{"formula": "CaNH4P3O9 (P-6c2, benitoite type, for Ca-O)", "source": "lab-measured", "bond length [Å]": 2.329}
{"formula": "La2CuO4 (T, in-plane Cu-O(1), for Cu-O)", "source": "lab-measured", "bond length [Å]": 1.9}
{"formula": "As4S4 (P21/c, pararealgar, shortest intramolecular, for As-As)", "source": "lab-measured", "bond length [Å]": 2.48}
{"formula": "Bi1.8Ce0.2Mo3O12 (powder, ordered defect scheelite, Mo(3)-O(7) bond, for Mo-O)", "source": "lab-measured", "bond length [Å]": 1.83}